Laboratory data

compound & method & unit cell \\
\hline
CeNi5 (P6/mmm, D2d) & experiment & a = 4.87 Å, c = 4.01 Å \\